Experimental results

When AlI3 is measured, the formation enthalpy is -70.3 kcal/mol.
Researchers measured Na3CrCl6 and found that its formation enthalpy is -415.7 kcal/mol.
When Ca3SiO5 (hatrurite) is measured, the formation enthalpy is -700.6 kcal/mol.
When Be2C (298 K) is measured, the formation enthalpy is -27.06 kcal/mol.
Researchers measured InI3 (298 K) and found that its formation enthalpy is -56.5 kcal/mol.
When PuC1.466 (sesquicarbide, 298 K) is measured, the formation enthalpy is -19.4 kcal/mol.
When Re2O7 (298 K) is measured, the formation enthalpy is -297 kcal/mol.
When As2O3 (monoclinic, 298 K) is measured, the formation enthalpy is -156.29 kcal/mol.
When Ca3(PO4)2 (β, 298 K) is measured, the formation enthalpy is -988.2 kcal/mol.
Researchers measured YC2 (298.15 K) and found that its formation enthalpy is -26 kcal/mol.
When BaSO3 (298 K) is measured, the formation enthalpy is -282.6 kcal/mol.
Researchers measured Cr3C2 (298 K) and found that its formation enthalpy is -23.2 kcal/mol.
When NiBr2 (298 K) is measured, the formation enthalpy is -50.7 kcal/mol.
Researchers measured MgO (Fm-3m, periclase, 298 K) and found that its formation enthalpy is -143.84 kcal/mol.
When Nd2Te3 (298 K) is measured, the formation enthalpy is -190 kcal/mol.
When Th(SO4)2 (assessed value, from decomposition pressures and drop calorimetry, 298 K) is measured, the formation enthalpy is -606.1 kcal/mol.